compound & method & cohesive energy [kcal/mol] \\
\hline
Cs (sublimation enthalpy at 298 K, 298 K) & experiment & 18.3 \\
Ar (solid, sublimation enthalpy at melting point) & experiment & 1.8 \\
Ni (enthalpy of sublimation) & experiment & 103 \\
Si (enthalpy of atomisation at 298 K, 298.15 K) & experiment & 107.7 \\
SrO (atomization energy per formula unit) & experiment & 239.8 \\
Mg (sublimation to monatomic vapour, 298 K) & experiment & 36.3 \\
U (sublimation enthalpy at 0 K, 0 K) & experiment & 129 \\
As (enthalpy of atomisation at 298 K, 298 K) & experiment & 72.9 \\